Reported measurements

formula & method & standard entropy [J/(mol K)] \\
\hline
Ag2SO4 (298 K) & experiment & 200.51 \\
Dy (298 K) & experiment & 74.9 \\
Pb (298 K) & experiment & 64.8 \\
UO3 (298 K) & experiment & 96.2 \\
SiO2 (tridymite, 298 K) & experiment & 43.5 \\
Ag2O2 (298 K) & experiment & 117 \\
PbSO4 (Pnma, BaSO4 type, 298 K) & experiment & 149 \\
OsO2 (298 K) & experiment & 51.882 \\
Cs2SeO4 (derived from Gibbs energy and enthalpy, 298.15 K) & experiment & 220.71 \\
MgO (periclase, 298 K) & experiment & 26.9 \\
W (Im-3m, bcc, 298 K) & experiment & 32.65 \\
CrCl3 (298.15 K) & experiment & 123 \\
NaI (cubic, 298 K) & experiment & 98.5 \\
BeSO4(H2O)4 (tetragonal, 298.15 K) & experiment & 232.97 \\
PbMoO4 (I41/a, wulfenite, 298 K) & experiment & 166.1 \\
SnO (romarchite) & experiment & 56.5 \\
NaCN (cubic, 298 K) & experiment & 118 \\
Pr (hcp, 298 K) & experiment & 73.6 \\
Al2O3 (R-3c, corundum, internally consistent dataset, optimised value, 298 K) & experiment & 50.82 \\
MnCl2 (298 K) & experiment & 117.1 \\
NH4H2PO4 (298 K) & experiment & 151.96 \\
Na4CaSi3O9 (298 K) & experiment & 309.6 \\
As (298.15 K) & experiment & 34.97 \\
AgOCN & experiment & 121.34 \\
TlCl (298 K) & experiment & 111.3 \\
B2O3 (amorphous, 298 K) & experiment & 77.8 \\
CaZrO3 (orthorhombic) & experiment & 100 \\
KAl3(SO4)2(OH)6 (298.15 K) & experiment & 328.02 \\
PH4Br (298 K) & experiment & 109.9 \\
As2Te3 (monoclinic, 298.15 K) & experiment & 226.4 \\
Cr2N (298.15 K) & experiment & 64 \\
SnS2 (298 K) & experiment & 87.49 \\